## Mn2Ga (I4/mmm, D0_22, 298 K)
Measured results
saturation magnetisation: 0.59 T

## Fe (Im-3m, A2)
Measured results
saturation magnetisation: 2.202 T

## EuSe
Measured results
saturation magnetisation: 1.32 T

## PbFe12O19 (film, M-type hexaferrite, polycrystalline film, pulsed laser deposited on Si/SiO2)
Measured results
saturation magnetisation: 0.352 T

## CrTe (P63/mmc, NiAs type, 293 K)
Measured results
saturation magnetisation: 0.31 T

## Fe50Ni30P14B6 (amorphous, 298 K)
Measured results
saturation magnetisation: 1.04 T

## CuFe2O4 (Fd-3m, spinel)
Measured results
saturation magnetisation: 0.2227 T

## (MnO)1.30(Fe2O3)1 (ceramic, sintered sphere, extrapolated to infinite field, 298 K)
Measured results
saturation magnetisation: 0.447 T